As measured, CuAlTe2 (I-42d, chalcopyrite) is found to have a thermal conductivity of 0.0325 W/(cm K).
As measured, Nb (low temperature, purity-dependent, 4.2 K) is found to have a thermal conductivity of 0.08 W/(cm K).
Si (p-type, 4.0e16 cm-3 B, peak value, 37 K) was studied experimentally, and its thermal conductivity equals 18 W/(cm K).
V (500 K) was studied experimentally, and its thermal conductivity equals 0.331 W/(cm K).
As measured, W (3000 K) is found to have a thermal conductivity of 0.91 W/(cm K).
As measured, InSb (273 K) is found to have a thermal conductivity of 0.17 W/(cm K).
LaS (Fm-3m, ceramic, NaCl type, pressed and sintered powder, 84 K) was studied experimentally, and its thermal conductivity equals 0.205 W/(cm K).
As measured, Al2O3 (1473 K) is found to have a thermal conductivity of 0.055 W/(cm K).
As measured, Cr (1600 K) is found to have a thermal conductivity of 0.556 W/(cm K).
InSb (lattice part, n-type, 300 K) was studied experimentally, and its thermal conductivity equals 0.16 W/(cm K).
Pd (fcc) was studied experimentally, and its thermal conductivity equals 0.76 W/(cm K).
As measured, Ni0.3Zn0.7Fe2O4 (polycrystal, large grained, density 5.1 g/cm3, 296 K) is found to have a thermal conductivity of 0.0391 W/(cm K).